composition & method & magnetic anisotropy constant [MJ/m³] \\
\hline
Fe2O3 (film, maghemite (γ), K1, epitaxial single-crystal film) & experiment & -0.0046 \\